[lab-measured] GaSb (F-43m, zincblende): spin-orbit splitting of the valence band = 0.74 eV